Measured properties

| composition | transition pressure [kbar], measured |
|---|---|
| Si (Fd-3m, diamond, to beta-tin structure, approximate value) | 125 |
| PbSe (Fm-3m, NaCl-type, to orthorhombic GeS-type structure, approximate) | 43 |
| Ni2SiO4 (Pnma, olivine, to spinel, 1273 K) | 30 |
| NH4B5O8(H2O)4 | 22.8 |
| CdTe (F-43m, zincblende, to NaCl structure, 298 K) | 33.1 |
| GaAs (semiconductor to metallic phase) | 180 |
| Mg2SiO4 (forsterite, to β phase (modified spinel, orthorhombic), approximate, 1073 K) | 115 |
| Yb (Im-3m, bcc, to hcp, approximate) | 300 |